- LiTaO3 (typical value, along c, 303 K): refractive index (experimental) 2.18
- CoGa2O4 (at 600 nm, spinel): refractive index (experimental) 1.999
- NaAlSi3O8 (P-1, at 589 nm, high albite, greatest principal value): refractive index (experimental) 1.534
- Na2SiO3 (amorphous, at 589 nm): refractive index (experimental) 1.517
- K0.6Li0.4NbO3 (along c): refractive index (experimental) 2.163
- CuCl (nantokite): refractive index (experimental) 1.97
- Bi12TiO20 (at 488 nm, sillenite): refractive index (experimental) 2.68
- Ca3(PO4)2 (at 589 nm, α, greatest principal value): refractive index (experimental) 1.591
- BaSiO3(H2O)6 (at 589 nm, greatest principal value): refractive index (experimental) 1.548
- Ca10(PO4)6F2 (at 589 nm, apatite, along c): refractive index (experimental) 1.629
- ZnO (film, at 632.8 nm, RF-sputtered film, 523 K): refractive index (experimental) 1.98
- Mg3B7O13Cl (boracite, yellow light, greatest principal value): refractive index (experimental) 1.673
- HNaNH4PO4(H2O)4 (at 589 nm, least principal value): refractive index (experimental) 1.439
- Si (at 441.6 nm): refractive index (experimental) 4.77
- CoCO3 (at 589 nm, sphaerocobaltite, greatest principal value): refractive index (experimental) 1.855
- HgO (at 589 nm, average of principal indices): refractive index (experimental) 2.5
- Ba2NaNb5O15 (at 532 nm, orthorhombic, greatest principal value, 303 K): refractive index (experimental) 2.373
- NH4Co(NH3)2(NO2)4 (at 589 nm, greatest principal value): refractive index (experimental) 1.76
- Be3Al2Si6O18 (at 589 nm, beryl, natural emerald, Cr/V-bearing, along c): refractive index (experimental) 1.572
- Bi2U2O9(H2O)3 (at 589 nm, uranosphaerite, greatest principal value): refractive index (experimental) 2.06
- CaSiO3 (P21, at 589 nm, parawollastonite, middle principal value): refractive index (experimental) 1.63
- SiO2 (at 1600 nm, quartz, in the basal plane, 293 K): refractive index (experimental) 1.527
- Fe2O3 (at 535 nm, α): refractive index (experimental) 3.08